Reported measurements

formula, source, Debye temperature [K]
"Pt (Debye fit to heat capacity where Cv is about half the Dulong-Petit value, calorimetric)", experimental, 230
"Fe0.25Sc0.75 (amorphous, film, Fe-projected, from Lamb-Mössbauer f-factor at room temperature, 298 K)", experimental, 276
"Cs (from T^3 range at low temperature, calorimetric)", experimental, 38
"MnF2 (P42/mnm, rutile, Hill average of single-crystal constants, elastic, 300 K)", experimental, 402.7
"In (I4/mmm, body-centered tetragonal)", experimental, 121.8
"Be (from specific heat at T near half the Debye temperature, calorimetric)", experimental, 940
"LiBr (Fm-3m, NaCl structure, from room-temperature elastic constants, elastic, 298 K)", experimental, 249
"Na (fitted to heat capacity near half the Dulong-Petit value, calorimetric)", experimental, 150
"W (from specific heat at T near half the Debye temperature, calorimetric)", experimental, 315
"KCl (low-temperature limit, calorimetric, 0 K)", experimental, 235
"Lu (P63/mmc, hcp, calorimetric)", experimental, 166
"Pd (effective value at T near half the Debye temperature, calorimetric)", experimental, 275